## Cr2Ge2Te6 (R-3, approximate; isostructural transition, layered to non-layered, 298 K)
Experimental results
transition pressure: 14 GPa

## CdS (P63mc, wurtzite, to NaCl structure)
Experimental results
transition pressure: 2.34 GPa

## Fe2SiO4 (to amorphous, irreversible, metastable amorphization)
Experimental results
transition pressure: 39 GPa

## Nd (hc stacking, to c (cubic close-packed))
Experimental results
transition pressure: 5 GPa